Values from experiment

| composition | core-level binding energy [eV], measured |
|---|---|
| TiO2 (film, Ti 2p, sol-gel coating, for Ti) | 458.6 |
| Fe (3p (1/2, 3/2 unresolved), apparently relative to vacuum level, for Fe) | 57.54 |